Some typical values of the band gap are 3.9 eV for La3NbO7, 0 eV for Al2La, 2.5 eV for AgLa3GeS7 and 1.65 eV for La2SnSe5.